Values from experiment

| formula | Vickers or Knoop hardness [GPa], experimental |
|---|---|
| AlN (P63mc, wurtzite) | 11.77 |
| ZrO2 (P21/c, baddeleyite) | 11.77 |
| Mo2N (Pm-3m, Fe4N type) | 16.68 |
| MgO (Fm-3m, periclase, rock salt type) | 7.35 |